Band gap
- ZnTm₂S₄: 3.6 eV
- Pb₇Sb₈S₁₉: 1.4 eV